Reported measurements

When Ce2(SO4)3(H2O)8 is measured, the density is 2.87 g/cm³.